Reported measurements

Task: give the experimental result for Si (single negative charge state, n-type, neutron-irradiated, for donor-vacancy complex).
Answer: defect level below the conduction band 0.4 eV

Q: What defect level below the conduction band has been measured for Si (donor, 0/+, for P)?
A: 0.045 eV.

Task: give the experimental result for GaAs (associated with EL2, for As antisite).
Answer: defect level below the conduction band 0.75 eV

Task: give the experimental result for GaN (film, Mn to conduction band transition, Mn-alloyed film, for Mn).
Answer: defect level below the conduction band 1.9 eV

Q: What defect level below the conduction band has been measured for Y3Al5O12 (3+ ground state, optical photoionization threshold, for Ce)?
A: 3.8 eV.

Q: What defect level below the conduction band has been measured for Si (acceptor, formed by chemical etching, for cobalt-hydrogen complex)?
A: 0.21 eV.

Task: give the experimental result for ZnS (donor, approximate, for Al).
Answer: defect level below the conduction band 0.1 eV

Q: What defect level below the conduction band has been measured for GaAs (electron trap E1, bulk defect associated with Ga vacancy, DLTS activation energy, for Ga vacancy)?
A: 0.84 eV.

Q: What defect level below the conduction band has been measured for Si (hydrogenated Rh-doped sample, for RhH1 complex)?
A: 0.14 eV.

Task: give the experimental result for Si (0/+ transition, emission activation energy, for Cr).
Answer: defect level below the conduction band 0.22 eV

Task: give the experimental result for SiC (P63mc, 4H, 0/- transition, hexagonal site, donor-like, semi-insulating, for hydrogenated carbon vacancy).
Answer: defect level below the conduction band 1.4 eV

Task: give the experimental result for Si (acceptor, for Cd).
Answer: defect level below the conduction band 0.45 eV

Task: give the experimental result for Si (acceptor, electron-irradiated oxygen-containing silicon, for vacancy-oxygen complex).
Answer: defect level below the conduction band 0.16 eV

Q: What defect level below the conduction band has been measured for GaN (assignment probable, for Mg-H complex)?
A: 0.6 eV.

Q: What defect level below the conduction band has been measured for InP (film, electron trap, MBE-grown n-type, for P vacancy-Fe complex)?
A: 0.43 eV.

Task: give the experimental result for Si (double donor, Te0 (neutral), substitutional, for Te).
Answer: defect level below the conduction band 0.2 eV

Q: What defect level below the conduction band has been measured for Si (acceptor, substitutional, for Pt)?
A: 0.23 eV.

Q: What defect level below the conduction band has been measured for Si (second acceptor level, for vacancy)?
A: 0.11 eV.

Task: give the experimental result for InP (donor, substitutional, for Ti).
Answer: defect level below the conduction band 0.63 eV

Q: What defect level below the conduction band has been measured for Si (electron-irradiated, Fermi level above Ec - 0.22 eV, for divacancy)?
A: 0.39 eV.

Task: give the experimental result for SiC (4H, acceptor, Z2- level of Z1/2, activation energy, for C vacancy).
Answer: defect level below the conduction band 0.71 eV

Q: What defect level below the conduction band has been measured for Ge (donor, interstitial, dilute limit, for Li)?
A: 0.0093 eV.

Q: What defect level below the conduction band has been measured for Ge (for Te)?
A: 0.1 eV.

Task: give the experimental result for SiC (P63mc, 4H, acceptor, for V).
Answer: defect level below the conduction band 0.8 eV

Task: give the experimental result for Si0.95Ge0.05 (-/-- transition, radiation-induced, n-type Sb-doped, for divacancy).
Answer: defect level below the conduction band 0.26 eV

Q: What defect level below the conduction band has been measured for GaAs (acceptor, V2+ on Ga site, for V)?
A: 0.14 eV.

Q: What defect level below the conduction band has been measured for Y2SiO5 (3+ ground state, optical photoionization threshold, approximate, for Pr)?
A: 5.3 eV.

Task: give the experimental result for Si (acceptor, substitutional site, for Au).
Answer: defect level below the conduction band 0.55 eV

Q: What defect level below the conduction band has been measured for C (diamond, deep donor, approximate value, for N)?
A: 1.7 eV.

Task: give the experimental result for Si (heavily doped tunnel diode, for Au).
Answer: defect level below the conduction band 0.54 eV

Task: give the experimental result for CdS (donor, Cr2+(d4), approximate value, for Cr).
Answer: defect level below the conduction band 1.5 eV

Task: give the experimental result for Si (DLTS peak E170, for titanium-hydrogen complex).
Answer: defect level below the conduction band 0.31 eV